{"formula": "Pd (293 K)", "source": "lab-measured", "resistivity [μΩ cm]": 10.55}
{"formula": "Au (Fm-3m, fcc, 293 K)", "source": "lab-measured", "resistivity [μΩ cm]": 2.3}
{"formula": "CuAl2 (θ, body-centred tetragonal, 293 K)", "source": "lab-measured", "resistivity [μΩ cm]": 7}
{"formula": "Pt (673 K)", "source": "lab-measured", "resistivity [μΩ cm]": 26}
{"formula": "Ag (99%+ purity, 293 K)", "source": "lab-measured", "resistivity [μΩ cm]": 1.6}
{"formula": "Cs2(Pt(CN)4)(FHF)0.39 (I4/mcm, conductivity along Pt chain, maximum of measured crystals, along c, 298 K)", "source": "lab-measured", "resistivity [μΩ cm]": 500}
{"formula": "Pb (75 K)", "source": "lab-measured", "resistivity [μΩ cm]": 4.6}
{"formula": "Cu0.796Pd0.204 (300 K)", "source": "lab-measured", "resistivity [μΩ cm]": 17.06}